Task: give the experimental result for C (Fd-3m, diamond).
Answer: bulk modulus 444.8 GPa

Task: give the experimental result for SiO2 (P42/mnm, stishovite, derived from measurements on mixtures).
Answer: bulk modulus 293 GPa